As measured, Ca3Al2(SiO4)3 (grossular garnet, adiabatic, 1300 K) is found to have a bulk modulus of 152.6 GPa.
Au (Fm-3m, isothermal, zero pressure) was studied experimentally, and its bulk modulus equals 166.7 GPa.
As measured, SiO2 (amorphous, fused quartz, approximate value) is found to have a bulk modulus of 36.5 GPa.
Pt was studied experimentally, and its bulk modulus equals 280 GPa.
As measured, AgGaS2 is found to have a bulk modulus of 67 GPa.
As measured, RbF (Fm-3m, NaCl structure, 298 K) is found to have a bulk modulus of 27.72 GPa.
RbCl (Fm-3m, rock salt, adiabatic, from single-crystal elastic constants, 300 K) was studied experimentally, and its bulk modulus equals 16.16 GPa.
As measured, Lu (polycrystal, 298 K) is found to have a bulk modulus of 48 GPa.
Cu (from single-crystal elastic constants, 800 K) was studied experimentally, and its bulk modulus equals 124.8 GPa.
ZnFe2O4 (Fd-3m, powder, spinel, isothermal, 3rd-order Birch-Murnaghan fit, K' free, 298 K) was studied experimentally, and its bulk modulus equals 178 GPa.
As measured, RbI (Fm-3m, rocksalt, isothermal, from compiled elastic constants, 298 K) is found to have a bulk modulus of 10.48 GPa.
Mg3Al2Si3O12 (Ia-3d, pyrope garnet, isothermal, with K0'=4.5, 298 K) was studied experimentally, and its bulk modulus equals 175 GPa.
Fe was studied experimentally, and its bulk modulus equals 178 GPa.
As measured, Al (cubic, 298 K) is found to have a bulk modulus of 75.86 GPa.
As measured, Al (fcc, extrapolated to 0 K, 0 K) is found to have a bulk modulus of 79 GPa.
CsBr (polycrystal, cubic, 293 K) was studied experimentally, and its bulk modulus equals 16 GPa.
As measured, NaCl (isothermal, converted from adiabatic, 449 K) is found to have a bulk modulus of 21.59 GPa.
Si was studied experimentally, and its bulk modulus equals 97.9 GPa.
As measured, Dy is found to have a bulk modulus of 43.3 GPa.
As measured, PbS (Fm-3m, galena, from single-crystal elastic constants, 298 K) is found to have a bulk modulus of 59.3 GPa.
LuFe2O4 (R-3m, powder, Birch-Murnaghan fit, B0' fixed at 4, 373 K) was studied experimentally, and its bulk modulus equals 140 GPa.
As measured, Te (P3121) is found to have a bulk modulus of 25 GPa.
As measured, H2 (solid, isothermal, normal hydrogen, 4.2 K) is found to have a bulk modulus of 0.17 GPa.
As measured, GeO2 (P42/mnm, rutile, K' fixed at 7) is found to have a bulk modulus of 258 GPa.